Measured properties

LiTaO3 (at 10 kHz, sample with Curie point 618 C, 723 K) by measurement -> static permittivity 300
Sr(Sm0.5Ta0.5)O3 (ceramic, at 8.5 GHz) by measurement -> static permittivity 27.7
Li2Mg3TiO6 (ceramic, microwave frequency, about 92% dense, not porosity-corrected) by measurement -> static permittivity 13.61
CdSe (hexagonal (6mm), clamped, along c) by measurement -> static permittivity 10.2
Ag2MoO4 (ceramic, microwave, sintered at 450 C) by measurement -> static permittivity 8.08
Zn2SiO4 (ceramic, willemite, millimetre-wave frequency) by measurement -> static permittivity 6.6
PbNb2O6 (ceramic, piezoelectric ceramic) by measurement -> static permittivity 225
Zr0.8Sn0.2TiO4 (ceramic, at 10 GHz, sintered at 1600 C) by measurement -> static permittivity 40
S (along b) by measurement -> static permittivity 3.82
BaB2O4 (β, unclamped, along c) by measurement -> static permittivity 8.1
BaTiO3 (tetragonal, constant stress, in the basal plane, 298 K) by measurement -> static permittivity 2920
SiO2 (amorphous, at or below about 1 MHz, 293 K) by measurement -> static permittivity 3.8
BiFeO3 (R3c, rhombohedrally distorted perovskite, approximate intrinsic value at low temperatures, 1 Hz to 1 MHz) by measurement -> static permittivity 80
Si3N4 (ceramic, real part, microwave absorber matrix) by measurement -> static permittivity 8
CaCO3 (aragonite) by measurement -> static permittivity 7.4
SrTiO3 (film, at 500 kHz, 380 nm step-flow homoepitaxial film, zero bias, maximum value, along [100], 50 K) by measurement -> static permittivity 4880
BeO (ceramic, at 1 MHz, 99.5% BeO ceramic, 298 K) by measurement -> static permittivity 6.5
Bi0.465Na0.465Ba0.07Ti0.99615Zr0.00385O3 (ceramic) by measurement -> static permittivity 1052
Mg4Ta2O9 (ceramic, microwave frequency) by measurement -> static permittivity 11.5
Zn1.3Ti0.2Zr0.1Fe1.4O4 (α) by measurement -> static permittivity 42
Si (crystalline, 300 K) by measurement -> static permittivity 11.9
H2O (P63/mmc, ice Ih, 213 K) by measurement -> static permittivity 119.5
LiTaO3 (constant stress (unclamped), in the basal plane) by measurement -> static permittivity 53
MgF2 (film, evaporated) by measurement -> static permittivity 5.5